Reported measurements

[measured] Hg (R-3m, hR1, hexagonal axes): unit cell = a = 3.47 Å, c = 6.74 Å
[measured] (NH4)3ZrF7 (Fm-3m): unit cell = a = 9.417 Å